[measured] ZnSe (at 10600 nm): refractive index = 2.41